Laboratory data

MgO (for 3-5 um infrared band, not visible) was studied experimentally, and its Abbe number equals 12.